Laboratory data

Measurements on Al2O3 (523 K) yield a linear thermal expansion coefficient of 7.9 10⁻⁶/K.